Values from experiment

## Cs (derived from expansion, compressibility and heat capacity)
Experimental results
Grüneisen parameter: 1.3

## SiO2 (stishovite)
Experimental results
Grüneisen parameter: 1.2

## Au
Experimental results
Grüneisen parameter: 2.6

## Cs
Experimental results
Grüneisen parameter: 1.6

## Ta (Im-3m, bcc)
Experimental results
Grüneisen parameter: 1.7

## Cu (at normal volume (V/V0 = 1))
Experimental results
Grüneisen parameter: 2

## YBa2Cu4O8 (293 K)
Experimental results
Grüneisen parameter: 1.6

## I (orthorhombic, 298 K)
Experimental results
Grüneisen parameter: 2.1